Experimental results

According to lab measurements, FeO has a Néel temperature of 198 K.
According to lab measurements, SrFeO3 (perovskite, helical spin structure) has a Néel temperature of 134 K.
In the laboratory, La1.5Ca0.5Co0.97Mn0.03O4 (nominal composition) shows a Néel temperature of 50 K.
According to lab measurements, Fe3Al2(SiO4)3 (almandine) has a Néel temperature of 7.5 K.
In the laboratory, EuVO3 (distorted perovskite, V sublattice, onset of weak ferromagnetism) shows a Néel temperature of 133 K.
In the laboratory, Ni3B2O6 (Pnnm, polycrystal, kotoite, susceptibility maximum) shows a Néel temperature of 49 K.
According to lab measurements, NiO (bulk) has a Néel temperature of 525 K.
According to lab measurements, YbMnBi2 (P4/nmm, approximate) has a Néel temperature of 300 K.
In the laboratory, Fe3(PO4)2(H2O)8 (vivianite, long-range order of Fe pairs) shows a Néel temperature of 8.8 K.
In the laboratory, MnCO3 (canted, weak ferromagnet) shows a Néel temperature of 32.4 K.
In the laboratory, NaMnCl3 (R-3, ilmenite type) shows a Néel temperature of 8 K.
According to lab measurements, MnO2 (P42/mnm, pyrolusite (beta, rutile type), helical antiferromagnetic structure) has a Néel temperature of 92 K.
According to lab measurements, CrSe (hexagonal, NiAs-related) has a Néel temperature of 300 K.
In the laboratory, KCuF3 (tetragonally distorted perovskite) shows a Néel temperature of 39.5 K.
In the laboratory, Ho (P63/mmc, hcp) shows a Néel temperature of 130 K.
In the laboratory, ErP0.6As0.4 (film, epitaxial film) shows a Néel temperature of 3.1 K.
In the laboratory, BaLaFeO4 (I4/mmm, K2NiF4 type) shows a Néel temperature of 341 K.
According to lab measurements, MnSi (P213, film, B20, epitaxial thin film, helimagnetic ordering temperature) has a Néel temperature of 45 K.
In the laboratory, Gd2Br2C2 (approximate) shows a Néel temperature of 35 K.
According to lab measurements, Ho2O2S (P-3m1) has a Néel temperature of 2.5 K.
In the laboratory, K2NiF4 (tetragonal) shows a Néel temperature of 97 K.
In the laboratory, FeS (troilite) shows a Néel temperature of 595 K.
According to lab measurements, CaMnO3 has a Néel temperature of 123 K.
According to lab measurements, MnP (Pnma, transition from ferromagnetic to helical antiferromagnetic) has a Néel temperature of 47 K.